By experiment, one obtains for Si (electron-irradiated silicon, for A center (oxygen-containing defect)) a defect level below the conduction band of 0.17 eV.
Measurements on ZnSe (donor, for Cl) yield a defect level below the conduction band of 0.027 eV.